formula, source, heat capacity [J/(mol K)]
Ta2O5 (294.2 K), experimental, 134
MgO (293 K), experimental, 39
"CaMgSi2O6 (diopside, mean over range, 273 to 373 K)", experimental, 175
Pb (298 K), experimental, 27
RbI (298.15 K), experimental, 52
RbBr (298 K), experimental, 52
Cr2O3 (273 K), experimental, 107
Pd, experimental, 26
Be2SiO4 (298 K), experimental, 96
"Al (Fm-3m, α-Al, fcc, 298 K)", experimental, 24
ZnCl2 (298 K), experimental, 76
"Sr (mean over 0-100 C, 273 to 373 K)", experimental, 25
"AlO(OH) (Pnma, diaspore, 298 K)", experimental, 53
Na2Mo2O7 (296.41 K), experimental, 217
As (rhombohedral), experimental, 26
"Ag2O (cubic, 298.15 K)", experimental, 66
MgO (microcrystalline), experimental, 38
Ga (298 K), experimental, 26
NaAlSi3O8 (albite), experimental, 218
"Ru (P63/mmc, hcp)", experimental, 23
CaAl4O7 (296.35 K), experimental, 198
"Sb (mean over the range, 293 to 573 K)", experimental, 25
K2Cr2O7 (298 K), experimental, 220
CuFeS2 (chalcopyrite), experimental, 100
"Sn (white, 298 K)", experimental, 27
"Sn (white tin, 298 K)", experimental, 27
"C (Fd-3m, diamond, 298.15 K)", experimental, 6.1
MnS (298 K), experimental, 50
Al, experimental, 25
GaCl3 (298 K), experimental, 117
"Ca (Fm-3m, α, fcc, 298 K)", experimental, 25
CuBr (298 K), experimental, 55